Experimental results

## V (polycrystal, for Ti, 1623 to 2076 K)
Measured results
diffusion prefactor D0: 34.1 cm²/s

## Bi2O3 (for Bi, 983 to 1053 K)
Measured results
diffusion prefactor D0: 0.451 cm²/s